Measured properties

composition & method & elastic constant C44 [GPa] \\
\hline
HgSe (F-43m, sphalerite) & experiment & 22 \\
CaF2 & experiment & 36.2 \\
LiH (Fm-3m, B1, 298 K) & experiment & 46.37 \\
BaSO4 (barite, 298 K) & experiment & 11.7 \\
Sr4KLiNb10O30 (293 K) & experiment & 62 \\
CoO (Fm-3m, rock salt) & experiment & 83 \\
Ta (300 K) & experiment & 81.82 \\
Fe3O4 (Fd-3m, magnetite, inverse spinel) & experiment & 63.3 \\
Be (P63/mmc, hcp, 298 K) & experiment & 163 \\
Tb (hexagonal, 298 K) & experiment & 21.8 \\
RbBr (Fm-3m, NaCl type, 298 K) & experiment & 3.84 \\
AlPO4 (berlinite) & experiment & 42.9 \\
LiCl (Fm-3m, rocksalt, low-temperature limit) & experiment & 26.9 \\
SnTe (Fm-3m, rock salt, 293 K) & experiment & 9.7 \\
Cu (cubic, 298 K) & experiment & 75.3 \\
RbI (adiabatic, 298 K) & experiment & 2.9 \\